Measured properties

By experiment, one obtains for BiLi (α, tetragonal) a superconducting temperature of 2.47 K.